formula	standard entropy (lab-measured) [J/(mol K)]
MgBr2 (hexagonal, 298 K)	117.2
Sm (trigonal)	70
UO2(NO3)2(H2O)3 (298.15 K)	369.4
MgH2 (298 K)	31
BN (298 K)	14.79
LiF (298.15 K)	37.11
Mg(NO3)2 (298 K)	164
Sn (I41/amd, white, 298 K)	51.4